Measurements on N2 (high-temperature form) yield a melting point of 63.14 K.